[measured] Ag: resistivity = 1.6 μΩ cm
[measured] Po (295 K): resistivity = 46 μΩ cm
[measured] C16ICl (conductivity, in the basal plane, 298 K): resistivity = 2.7 μΩ cm
[measured] Au (conductivity, high purity, approximate, 300 K): resistivity = 2.4 μΩ cm